In the laboratory, Cu shows a Young's modulus of 117 GPa.
In the laboratory, SiC (β, along [111], 300 K) shows a Young's modulus of 480 GPa.
In the laboratory, Ag0.85Cd0.15 shows a Young's modulus of 60 GPa.
In the laboratory, Cu (polycrystal, cold-rolled textured sheet, along rolling direction) shows a Young's modulus of 137 GPa.
According to lab measurements, Al2O3 (ceramic, submicron-grained transparent ceramic) has a Young's modulus of 390 GPa.
In the laboratory, Bi12SiO20 shows a Young's modulus of 84 GPa.
According to lab measurements, Au (cast) has a Young's modulus of 80.6 GPa.
According to lab measurements, CuInTe2 has a Young's modulus of 64 GPa.
In the laboratory, Fe (along [111], 298 K) shows a Young's modulus of 272 GPa.
In the laboratory, NaCl (along [100], 293 K) shows a Young's modulus of 44 GPa.
In the laboratory, Cd (low reliability, 293 K) shows a Young's modulus of 62.3 GPa.
In the laboratory, Mo (polycrystal, partly recrystallized sheet, 300 K) shows a Young's modulus of 336 GPa.
In the laboratory, Cu (polycrystal, hard-drawn) shows a Young's modulus of 117.21 GPa.
According to lab measurements, HfO2 has a Young's modulus of 220 GPa.
In the laboratory, Al2O3 (ceramic, orthopedic-grade alumina) shows a Young's modulus of 366 GPa.
In the laboratory, Al2SiO4F2 (topaz, along 45 deg between a and c) shows a Young's modulus of 283.7 GPa.
According to lab measurements, Fe80B20 (amorphous) has a Young's modulus of 166.71 GPa.
According to lab measurements, Mg85Y10Cu5 (amorphous, metallic glass ribbon) has a Young's modulus of 44 GPa.
In the laboratory, TiO2 (tetragonal) shows a Young's modulus of 283 GPa.
In the laboratory, Ti (P63/mmc, hcp, 293 K) shows a Young's modulus of 116 GPa.
In the laboratory, Sn (commercial purity, 298 K) shows a Young's modulus of 44.3 GPa.
According to lab measurements, Zn (293 K) has a Young's modulus of 98 GPa.
In the laboratory, Cu (polycrystal, wire) shows a Young's modulus of 120 GPa.
In the laboratory, In (polycrystal, 298 K) shows a Young's modulus of 10.49 GPa.